According to lab measurements, Li11.6Na0.192K1.2Ca5.5Be24P24O96(H2O)38 (I23, pahasapaite (RHO)) has a unit cell of a = 13.781 Å.
In the laboratory, MgB2 (P6/mmm, AlB2 type) shows a unit cell of a = 3.083 Å, c = 3.521 Å.
In the laboratory, TiC (Fm-3m, film, NaCl type, carburised layer on Ti, carbon content graded, smaller than bulk) shows a unit cell of a = 4.289 Å.
In the laboratory, Y0.93Ca0.07MnO3 (powder, orthorhombic perovskite) shows a unit cell of a = 5.816 Å, b = 7.37 Å, c = 5.263 Å.
According to lab measurements, MoAlP (hexagonal) has a unit cell of c = 6.64 Å.
According to lab measurements, PrN (cubic) has a unit cell of a = 5.164 Å.
According to lab measurements, ReO2 (powder, alpha-PbO2 type, orthorhombic) has a unit cell of a = 4.809 Å, b = 5.643 Å, c = 4.601 Å.
In the laboratory, Ga (α) shows a unit cell of a = 4.52 Å, b = 7.66 Å.
According to lab measurements, Tb2Co7B3 (P6/mmm, 298 K) has a unit cell of c = 12.83 Å.
In the laboratory, Fe3Zn10 (Γ) shows a unit cell of a = 8.974 Å.
According to lab measurements, CsPbBi3S6 (hexagonal) has a unit cell of a = 4.074 Å, c = 24.549 Å.
According to lab measurements, SnTe (Fm-3m, NaCl type, tin-saturated) has a unit cell of a = 6.327 Å.
According to lab measurements, Al2O3 (θ, monoclinic) has a unit cell of a = 5.63 Å, c = 11.86 Å.
In the laboratory, Er3Si5 shows a unit cell of a = 3.79 Å.
According to lab measurements, V2O5 (orthorhombic, 293 K) has a unit cell of a = 11.51 Å, b = 4.369 Å, c = 3.563 Å.
According to lab measurements, Sb2NiO4 (P42/mbc, Pb3O4 type) has a unit cell of a = 8.35 Å, c = 5.91 Å.
In the laboratory, Re (P63/mmc, hcp (A3), 298 K) shows a unit cell of a = 2.76 Å, c = 4.45 Å.
In the laboratory, Rb2CO3 (monoclinic) shows a unit cell of a = 7.344 Å, b = 10.116 Å, c = 5.873 Å.
According to lab measurements, Co3(AsO4)2(H2O)8 (erythrite) has a unit cell of a = 10.205 Å, b = 13.367 Å, c = 4.74 Å.
According to lab measurements, Ca(In0.5Nb0.5)O3 (perovskite, monoclinic) has a unit cell of a = 3.97 Å, b = 3.95 Å, c = 3.97 Å.
In the laboratory, B (tetragonal, 50 atoms per cell) shows a unit cell of a = 8.75 Å, c = 5.06 Å.
In the laboratory, RbI (Fm-3m, NaCl structure) shows a unit cell of a = 7.325 Å.
In the laboratory, Ga2O3 (P63mc, ε) shows a unit cell of a = 2.9 Å, c = 9.26 Å.
In the laboratory, Sb2Te3 (R-3m) shows a unit cell of a = 4.264 Å, c = 30.424 Å.